[lab-measured] CuFe2O4 (polycrystal, spinel, quenched): saturation magnetostriction = -10 10⁻⁶
[lab-measured] Fe3O4 (spinel, along [100], 293 K): saturation magnetostriction = -20 10⁻⁶
[lab-measured] Ni (fcc, along [100]): saturation magnetostriction = -48 10⁻⁶
[lab-measured] (MgO)57(Fe2O3)43 (nominal oxide composition, along [111], 300 K): saturation magnetostriction = -11 10⁻⁶